URe2 (low-temperature orthorhombic, oC24, for U-Re) | measured | bond length 3.055 Å
Al2O3 (for Al-O) | measured | bond length 1.91 Å